By experiment, one obtains for LiNbO3 (R3c, approximate, along c, 298 K) a spontaneous polarisation of 70 μC/cm².

By experiment, one obtains for Bi4Ti3O12 (monoclinic, component along principal axis 3, along c, 298 K) a spontaneous polarisation of 5 μC/cm².

Measurements on BaTiO3 (tetragonal perovskite, along c) yield a spontaneous polarisation of 25 μC/cm².

By experiment, one obtains for Pb(Mg0.233Nb0.467Ti0.3)O3 (rhombohedral perovskite, remanent polarisation, [111]-poled single-domain state, along [111]) a spontaneous polarisation of 41 μC/cm².

Measurements on LiNbO3 (along c) yield a spontaneous polarisation of 75 μC/cm².

By experiment, one obtains for Zn0.9Co0.05Li0.1O (film, 298 K) a spontaneous polarisation of 0.53 μC/cm².

Measurements on BiFeO3 (film, monoclinic, saturation polarisation, approximate) yield a spontaneous polarisation of 60 μC/cm².

Measurements on BiFeO3 (film, epitaxial (111) film, approximate, along [111]) yield a spontaneous polarisation of 100 μC/cm².

By experiment, one obtains for Eu2(MoO4)3 (298 K) a spontaneous polarisation of 0.14 μC/cm².

By experiment, one obtains for NH4Fe(SO4)2(H2O)12 (alum, 86 K) a spontaneous polarisation of 0.4 μC/cm².

By experiment, one obtains for Gd2(MoO4)3 (β) a spontaneous polarisation of 0.17 μC/cm².

Measurements on KH2PO4 (far below Curie point, along c) yield a spontaneous polarisation of 4.95 μC/cm².

By experiment, one obtains for (NH4)2SO4 (maximum, below 223 K, along c) a spontaneous polarisation of 0.45 μC/cm².

By experiment, one obtains for KH2PO4 (100 K) a spontaneous polarisation of 4.6 μC/cm².

Measurements on YMnO3 (P63cm, hexagonal) yield a spontaneous polarisation of 5.5 μC/cm².

Measurements on SbSI (bulk, along c, 200 K) yield a spontaneous polarisation of 30 μC/cm².